Values from experiment

GeO2 (with Ge, GeO2's edge is higher) | experimental | size of the conduction band offset 0.6 eV
In0.53Ga0.47As (n-N heterojunction, with InP) | experimental | size of the conduction band offset 0.21 eV
ZrO2 (film, ultrathin film on Si, with Si, ZrO2's edge is higher) | experimental | size of the conduction band offset 1.7 eV
AlAs (with Ge, AlAs's edge is higher, 300 K) | experimental | size of the conduction band offset 0.55 eV
In0.52Al0.48As (lattice matched, on InP substrate, with In0.53Ga0.47As, In0.52Al0.48As's edge is higher) | experimental | size of the conduction band offset 0.52 eV
LiNbO3 (film, LiNbO3 film on Si, from inflection voltage extrapolated to 0 K, with Si) | experimental | size of the conduction band offset 0.16 eV
Ge (n-n heterojunction, Ge grown on cleaved Si, with Si, Si's edge is higher, 298 K) | experimental | size of the conduction band offset 0.12 eV
HfO2 (film, oxide grown by MOCVD, with Ge, HfO2's edge is higher) | experimental | size of the conduction band offset 2 eV